According to lab measurements, TiB2 (hexagonal) has a unit cell of c = 3.23 Å.

According to lab measurements, CaF2 has a unit cell of a = 5.45 Å.

In the laboratory, NaNO2 (paraelectric orthorhombic, 478 K) shows a unit cell of a = 5.33 Å, b = 5.68 Å, c = 3.69 Å.

In the laboratory, Sr2P4O12(H2O)6 (triclinic) shows a unit cell of a = 6.66 Å, b = 7.37 Å, c = 8.62 Å.

In the laboratory, Cu3Si (hexagonal) shows a unit cell of a = 4.04 Å, c = 2.44 Å.

In the laboratory, Zr0.842Ce0.158O2 (P42/nmc, tetragonal, fluorite-type non-primitive cell, 298 K) shows a unit cell of a = 5.12 Å, c = 5.22 Å.

According to lab measurements, Mg6Cr2(OH)16(CO3)(H2O)4 (R-3m, stichtite) has a unit cell of a = 6.19 Å, c = 46.47 Å.

In the laboratory, RhPdO2 (powder, delafossite) shows a unit cell of a = 3.02 Å, c = 18.08 Å.

According to lab measurements, CuPb(TeO3)2(H2O) (choloalite) has a unit cell of a = 12.52 Å.

According to lab measurements, DyCu2Ge2 (I4/mmm, CeAl2Ga2 type) has a unit cell of a = 4.03 Å, c = 10.28 Å.

In the laboratory, W18O49 (powder, spark plasma sintered) shows a unit cell of a = 18.33 Å, b = 3.78 Å, c = 14.04 Å.

In the laboratory, IrAl (Pm-3m, CsCl type) shows a unit cell of a = 2.98 Å.

According to lab measurements, Ca4Al2(OH)14(H2O)12 (α2) has a unit cell of a = 5.77 Å, c = 21.37 Å.

According to lab measurements, Ca2Cu6P5 (I4/mmm) has a unit cell of a = 4.01 Å, c = 24.66 Å.

According to lab measurements, NaAl3(PO4)2(OH)4(H2O)2 (wardite, tetragonal) has a unit cell of a = 7.04 Å.

According to lab measurements, DyMnO3 (orthorhombic) has a unit cell of c = 7.38 Å.

In the laboratory, Bi5LaTi3Fe2O18 (Aurivillius, orthorhombic) shows a unit cell of a = 5.45 Å, b = 5.45 Å, c = 49.47 Å.

In the laboratory, BAs (F-43m, zincblende) shows a unit cell of a = 4.78 Å.

According to lab measurements, CsGaSnS4 (α, orthorhombic) has a unit cell of b = 7.38 Å.

In the laboratory, ZnS (P63mc, wurtzite) shows a unit cell of a = 3.82 Å, c = 6.25 Å.

According to lab measurements, NaAlSi2O6(H2O) (analcime) has a unit cell of a = 13.71 Å.

According to lab measurements, B6O (R-3m, powder, B4C type, hexagonal axes) has a unit cell of a = 5.37 Å, c = 12.31 Å.

In the laboratory, NaNdSiO4 shows a unit cell of a = 10.91 Å, c = 8.87 Å.

In the laboratory, Th3Si2 (P4/mbm, U3Si2 type) shows a unit cell of a = 7.83 Å, c = 4.15 Å.